Cu0.69Zn0.31 (α, for Zn, 853 to 1178 K) was studied experimentally, and its activation energy of diffusion equals 41 kcal/mol.

Zn0.9932Ag0.0068 (for Ag, along c, 593 to 688 K) was studied experimentally, and its activation energy of diffusion equals 26 kcal/mol.

As measured, KAl11O17 (β-Al2O3, for K, in the basal plane, 473 to 673 K) is found to have an activation energy of diffusion of 5.4 kcal/mol.

Al (polycrystal, for La, 773 to 903 K) was studied experimentally, and its activation energy of diffusion equals 27 kcal/mol.

Bi2Te3 (C33, for Ag, along c, 543 to 813 K) was studied experimentally, and its activation energy of diffusion equals 21 kcal/mol.

As measured, Al2O3 (R-3c, α, for O) is found to have an activation energy of diffusion of 188 kcal/mol.

As measured, Cu (for Fe) is found to have an activation energy of diffusion of 51 kcal/mol.

As measured, Ag (polycrystal, for Ag, 943 to 1213 K) is found to have an activation energy of diffusion of 46 kcal/mol.

SiO2 (quartz, for Na, along c) was studied experimentally, and its activation energy of diffusion equals 20 kcal/mol.

Ti0.95Fe0.05 (for Fe, 1123 to 1523 K) was studied experimentally, and its activation energy of diffusion equals 40 kcal/mol.

As measured, Tl (hcp, for Au, along c, 363 to 493 K) is found to have an activation energy of diffusion of 2.8 kcal/mol.

Ho2O3 (chemical diffusion, oxidation of substoichiometric oxide in air, for O) was studied experimentally, and its activation energy of diffusion equals 41 kcal/mol.

Lu2O3 (chemical diffusion, oxidation of substoichiometric oxide in air, for O) was studied experimentally, and its activation energy of diffusion equals 30 kcal/mol.

As measured, Sm2O3 (self-diffusion, 99.9% pure, for O) is found to have an activation energy of diffusion of 24 kcal/mol.

MgAl2O4 (Fd-3m, spinel, for O, 1623 to 1873 K) was studied experimentally, and its activation energy of diffusion equals 136 kcal/mol.

As measured, Pb0.66Tl0.34 (for Pb, 480 to 596 K) is found to have an activation energy of diffusion of 25 kcal/mol.